Reported measurements

composition & method & Curie-Weiss temperature [K] \\
\hline
V6O11 (fit above the metal-insulator transition) & experiment & -30 \\